Measured properties

Cu (for Cu) | experimental | vacancy formation energy 120 kJ/mol
Ar (solid, from isobaric specific heat) | experimental | vacancy formation energy 5.35 kJ/mol
SnO2 (reduction enthalpy, relative to 1/2 O2 gas; first ionisation energy neglected, for O) | experimental | vacancy formation energy 221 kJ/mol
Kr (solid) | experimental | vacancy formation energy 7.7 kJ/mol
Au (fcc) | experimental | vacancy formation energy 92.5 kJ/mol
Ag | experimental | vacancy formation energy 101 kJ/mol
Fe0.53Al0.47 (Pm-3m, B2, activation enthalpy) | experimental | vacancy formation energy 74 kJ/mol